Reported measurements

composition & method & defect level below the conduction band [eV] \\
\hline
Cu2O (film, donor, n-type polycrystalline electrodeposited film, for O vacancy) & experiment & 0.38 \\